Q: What superconducting temperature has been measured for Al (0.0001 impurity, annealed, large crystals)?
A: 1.17 K.

Task: give the experimental result for Nb2Zr.
Answer: superconducting temperature 10.8 K

Q: What superconducting temperature has been measured for Ge10Rh4Y5 (tP38 (Co4Sc5Si10))?
A: 1.35 K.

Task: give the experimental result for UAl2Si2 (Pm-3m, AuCu3 type, partly disordered).
Answer: superconducting temperature 1.34 K